Values from experiment

composition	static permittivity (experimental)
Ca(Gd0.5Nb0.5)O3 (ceramic, at microwave frequency)	26
BaTiO3 (film, very fine-grained MOD film, constant from -15 to 160 C, 298 K)	200
SiO2 (amorphous, fused silica, at 1 kHz)	4
TiO2 (film, stable from 100 Hz to 1 MHz)	31
S (freshly prepared, 100 Hz to about 1-10 MHz)	4.31
SrBi2Ta2O9 (film, epitaxial c-axis-oriented film, 20-170 nm thick, along c)	55
(Bi0.5Na0.5TiO3)0.94(BaTiO3)0.06 (at 1 kHz, 0.5 mol% Ta2O5 added)	1861
Nb2O5 (film, anodic oxide film on Ta-Nb alloy)	41